In the laboratory, Rb2PbO3 (Pmcn setting) shows a unit cell of a = 10.8 Å, b = 7.49 Å, c = 5.98 Å.